Values from experiment

PbO (n-type, highest reported value, with Pb, 300 K) by measurement -> Schottky barrier for electrons 0.95 eV
SiC (film, 4H, epilayer doped about 2e15 cm-3, Schottky diode, with Ni) by measurement -> Schottky barrier for electrons 1.69 eV
GaAs (n-type; average where reported values spread, with Ni, 300 K) by measurement -> Schottky barrier for electrons 0.91 eV
ZnSe (n-type, with Au, 300 K) by measurement -> Schottky barrier for electrons 1.47 eV